Laboratory data

formula	unit cell (experimental)
I (orthorhombic, 299 K)	a = 4.79 Å, b = 7.25 Å, c = 9.78 Å
FePd (P4/mmm, L1_0, face-centred tetragonal cell)	a = 3.85 Å
Mg1.5Al0.5Ni (Pm-3m, powder, cubic CsCl type, nanocrystalline, mechanically alloyed and annealed)	a = 3.149 Å
Na2Ca2Al6Si9O30(H2O)8 (mesolite)	a = 56.7 Å
Ga2S3	a = 11.094 Å, b = 6.395 Å, c = 9.576 Å
Ce (P63/mmc, double hcp (ABAC), form obtained below -23 C on cooling)	a = 3.68 Å, c = 11.92 Å
Cs2PtCl3F3 (powder, cubic)	a = 9.79 Å
TiC0.65 (film)	a = 4.316 Å
NaCaAlF6(H2O) (thomsenolite)	a = 5.58 Å, b = 5.51 Å, c = 16.13 Å
ErBa2Cu4O8 (powder, A-centered orthorhombic)	a = 3.855 Å, b = 3.874 Å, c = 27.295 Å
NaInSi2O6 (pyroxene)	c = 5.359 Å
Nb0.5Hf0.5 (Im-3m, polycrystal, bcc, cold-worked)	a = 3.42 Å
Mo2C (hexagonal close packed)	a = 3.012 Å
SrMgF4 (powder)	a = 3.917 Å, b = 14.451 Å, c = 5.637 Å
BaLaGa3O7 (P-421m, tetragonal)	a = 8.145 Å, b = 8.145 Å, c = 5.382 Å
Na8RbGa3P6 (orthorhombic, 200 K)	a = 22.276 Å, b = 4.695 Å, c = 16.356 Å